Reported measurements

In the laboratory, In2Se3 (hexagonal, graphite-like layered modification, pseudo-cell, superstructure has 4a) shows a unit cell of c = 19.24 Å.
In the laboratory, Nd2Fe17N2.3 (R-3m, Th2Zn17 type) shows a unit cell of a = 8.76 Å, c = 12.63 Å.
According to lab measurements, Co (hcp) has a unit cell of a = 2.506 Å, c = 4.069 Å.
According to lab measurements, Co(NH3)6Co(CN)6 (J6_1 type) has a unit cell of a = 10.91 Å, c = 10.83 Å.
In the laboratory, RhNiMnSn (Fm-3m, L2_1 Heusler) shows a unit cell of a = 6.149 Å.
According to lab measurements, K2Se(SO3)2 has a unit cell of a = 9.54 Å, b = 5.97 Å, c = 15.34 Å.
According to lab measurements, MnSeO3(H2O)2 (monoclinic, P21/a setting) has a unit cell of a = 10.89 Å, b = 6.55 Å, c = 6.65 Å.
According to lab measurements, Ca35Al53Mg4Si5O128 (composition from X-ray microprobe) has a unit cell of a = 27.78 Å, b = 21.7 Å, c = 5.13 Å.
According to lab measurements, Ti8Al22Fe3 (Pm-3m, T3, Cu3Au type, approximate composition) has a unit cell of a = 3.93 Å.
According to lab measurements, Na96Al96Si96O384(H2O)216 (zeolite A) has a unit cell of a = 24.64 Å.
According to lab measurements, Bi2MoO6 (γ'', orthorhombic, metastable) has a unit cell of a = 11.9 Å, b = 11.9 Å.
In the laboratory, ZrRu2 (hexagonal) shows a unit cell of a = 5.141 Å, c = 8.507 Å.
In the laboratory, Al4(SO4)(OH)10(H2O)5 (felsöbanyaite) shows a unit cell of a = 22.556 Å, c = 19.032 Å.
In the laboratory, Nb0.82Al0.18 (Pm-3n, polycrystal, A15, Al content approximate, inferred; early-stage A15 phase in reacted Nb/Al composite wire) shows a unit cell of a = 5.2 Å.
According to lab measurements, Na0.60CoO2 (powder, monoclinic, AABBCC oxygen packing) has a unit cell of a = 4.839 Å, b = 2.831 Å, c = 5.71 Å.
According to lab measurements, La (Fm-3m, β, ccp, phase stable 310 to 868 C) has a unit cell of a = 5.303 Å.
According to lab measurements, Mg3P2 (cubic, anti-Mn2O3 type) has a unit cell of a = 12.03 Å.
In the laboratory, Bi2Sr2CaCu2O8 (average subcell) shows a unit cell of c = 30.7 Å.
According to lab measurements, Ti0.75Re0.25 (Im-3m, bcc (βTi)) has a unit cell of a = 3.199 Å.
According to lab measurements, Na3NbO4 (monoclinic) has a unit cell of b = 12.85 Å.
In the laboratory, PtBi (NiAs type) shows a unit cell of a = 4.315 Å, c = 5.49 Å.
According to lab measurements, Cd4SiS6 (monoclinic) has a unit cell of b = 7.02 Å.
According to lab measurements, Cu(UO2)2(PO4)2(H2O)12 (I4/mmm, torbernite, synthetic) has a unit cell of a = 7.025 Å, c = 20.63 Å.
According to lab measurements, CeGaSb2 (tetragonal) has a unit cell of a = 4.371 Å, c = 45.07 Å.
According to lab measurements, MnS (β, cF8) has a unit cell of a = 5.6 Å.
According to lab measurements, K2ReCl6 (Fm-3m, K2PtCl6 type) has a unit cell of a = 9.795 Å.
In the laboratory, ThS (face-centred cubic) shows a unit cell of a = 5.682 Å.
According to lab measurements, Zn0.8Mg0.2Mn2O4 (tetragonal spinel) has a unit cell of a = 8.091 Å, c = 9.248 Å.
According to lab measurements, K2PtF6 (J1_13 type) has a unit cell of a = 5.76 Å, c = 4.64 Å.
According to lab measurements, Co0.5Ru0.5 (hP2) has a unit cell of a = 2.61 Å, c = 4.181 Å.
According to lab measurements, SiC (β, isometric) has a unit cell of a = 4.359 Å.
According to lab measurements, GaN (polycrystal, hexagonal) has a unit cell of a = 3.19 Å, c = 5.177 Å.